Reported measurements

InAs (zincblende, 300 K) by measurement -> linear thermal expansion coefficient 4.5 10⁻⁶/K
ZrB2 (hexagonal) by measurement -> linear thermal expansion coefficient 8.28 10⁻⁶/K
CdSe (P63mc, hexagonal, along c) by measurement -> linear thermal expansion coefficient 2.8 10⁻⁶/K
BeO (ceramic, 298 to 1773 K) by measurement -> linear thermal expansion coefficient 10 10⁻⁶/K
TiSi2 (orthorhombic) by measurement -> linear thermal expansion coefficient 11.5 10⁻⁶/K
S (monoclinic, 300 K) by measurement -> linear thermal expansion coefficient 80 10⁻⁶/K
Mg2Al4Si5O18 (ceramic, cordierite, commercial ceramic, density 2.40 g/cm3, zero porosity, 293 K) by measurement -> linear thermal expansion coefficient 3 10⁻⁶/K
Y0.2Sr0.8VO3 (oxygen-nonstoichiometric (3-delta), in 10% H2-N2, 773 to 1223 K) by measurement -> linear thermal expansion coefficient 16.9 10⁻⁶/K
NaCl (cubic, temperature range uncertain) by measurement -> linear thermal expansion coefficient 42.2 10⁻⁶/K
La5Ge3 (below polymorphic transformation, 393 to 723 K) by measurement -> linear thermal expansion coefficient 10.6 10⁻⁶/K
PbS (cubic) by measurement -> linear thermal expansion coefficient 18 10⁻⁶/K
AlN (approximate design value) by measurement -> linear thermal expansion coefficient 5.7 10⁻⁶/K
Al2SiO5 (Pnma, sillimanite, 298 to 873 K) by measurement -> linear thermal expansion coefficient 4.6 10⁻⁶/K
CuCl (F-43m, zincblende, 293 K) by measurement -> linear thermal expansion coefficient 14 10⁻⁶/K
Zn (P63/mmc, hcp, along c) by measurement -> linear thermal expansion coefficient 61.8 10⁻⁶/K
ZnO (along c, 313 K) by measurement -> linear thermal expansion coefficient 3.16 10⁻⁶/K
AlN (P63mc, wurtzite) by measurement -> linear thermal expansion coefficient 4.5 10⁻⁶/K
AlN (ceramic, 170 W/m/K grade substrate, 313 to 1073 K) by measurement -> linear thermal expansion coefficient 5.2 10⁻⁶/K
LiAlSi2O6 (spodumene, along c, 297 to 1033 K) by measurement -> linear thermal expansion coefficient 4.8 10⁻⁶/K
LiI (Fm-3m, NaCl structure, 298 K) by measurement -> linear thermal expansion coefficient 59 10⁻⁶/K
SiC (P63mc, 4H, along a) by measurement -> linear thermal expansion coefficient 4.46 10⁻⁶/K
BeO (293 to 2073 K) by measurement -> linear thermal expansion coefficient 10.9 10⁻⁶/K
BeO (ceramic, ceramic of 2.80 g/cm3, 298 to 573 K) by measurement -> linear thermal expansion coefficient 6.8 10⁻⁶/K
ZnTe (100 K) by measurement -> linear thermal expansion coefficient 4.17 10⁻⁶/K